Reported measurements

## BiCrO3
Experimental results
Néel temperature: 110 K

## PrOs4As12 (Im-3, filled skutterudite)
Experimental results
Néel temperature: 2.2 K

## CoO (tetragonal)
Experimental results
Néel temperature: 291 K

## FeAsO4(H2O)2 (scorodite)
Experimental results
Néel temperature: 16 K

## Nd0.5Sr0.5MnO3 (approximate; coincides with charge/orbital ordering; ferromagnetic above this)
Experimental results
Néel temperature: 160 K

## Eu0.7Y0.3MnO3
Experimental results
Néel temperature: 45 K

## UAs2 (P4/nmm)
Experimental results
Néel temperature: 272 K

## DyH3
Experimental results
Néel temperature: 3.5 K

## Nd2Sn2O7 (Fd-3m, pyrochlore)
Experimental results
Néel temperature: 0.9 K

## SrMnO3 (4H, lower transition, three-dimensional order)
Experimental results
Néel temperature: 270 K

## KCoF3
Experimental results
Néel temperature: 118 K

## TmS
Experimental results
Néel temperature: 5.2 K

## DyBa2Cu3O7 (rare-earth sublattice ordering, for Dy)
Experimental results
Néel temperature: 0.8 K

## Zn0.950Li0.025Fe2.025O4
Experimental results
Néel temperature: 26 K

## Nd1.9Ca0.1BaNiO5
Experimental results
Néel temperature: 30 K

## La2CuO4 (orthorhombic, one particular sample, lower than the usual value)
Experimental results
Néel temperature: 240 K